Experimental results

[lab-measured] CaLiAl2(AlBeSi2)O10(OH)2 (bityite-2M1, natural specimen): monoclinic angle β = 95 °
[lab-measured] Eu2Os3B5: monoclinic angle β = 138 °
[lab-measured] Fe3(P2O7)2 (powder): monoclinic angle β = 108 °
[lab-measured] Ca3.6Na0.3K1.0Sr0.3Al9.5Si26.6O72(H2O)25.5 (heulandite): monoclinic angle β = 116 °
[lab-measured] NbAs2 (As2Nb type): monoclinic angle β = 120 °
[lab-measured] Na2S2O4: monoclinic angle β = 119 °
[lab-measured] Pb6Sb11Ag3S24 (ramdohrite): monoclinic angle β = 90 °
[lab-measured] Al3Fe (monoclinic): monoclinic angle β = 108 °
[lab-measured] (UO2)2P6O17: monoclinic angle β = 106 °
[lab-measured] Na3Mn(PO4)(CO3) (sidorenkite): monoclinic angle β = 90 °
[lab-measured] K2ZrSi2O7 (monoclinic, c axis unique, angle is gamma): monoclinic angle β = 117 °
[lab-measured] Ir4PbSe8 (monoclinic): monoclinic angle β = 125 °
[lab-measured] Na2BeF4 (β (monoclinic)): monoclinic angle β = 95 °
[lab-measured] Mg5Si8O20(OH)2(H2O)8 (palygorskite, monoclinic): monoclinic angle β = 107 °
[lab-measured] Li6B4O9 (293 K): monoclinic angle β = 93 °
[lab-measured] Sb2VO5 (stibivanite, monoclinic): monoclinic angle β = 95 °
[lab-measured] SnPO3F: monoclinic angle β = 99 °
[lab-measured] ZrO2 (monoclinic): monoclinic angle β = 99 °
[lab-measured] LiK(PO3)2 (β): monoclinic angle β = 108 °
[lab-measured] Co3(PO4)2 (γ-Zn3(PO4)2 type): monoclinic angle β = 94 °
[lab-measured] PuB4O6(OH)2Cl: monoclinic angle β = 105 °
[lab-measured] Na1.5FePO4F (monoclinic distortion of orthorhombic Pbcn parent, half-oxidized): monoclinic angle β = 91 °
[lab-measured] LiAlSi4O10 (petalite, 298 K): monoclinic angle β = 106 °
[lab-measured] Cr2Sn3Se7 (monoclinic layered polymorph): monoclinic angle β = 105 °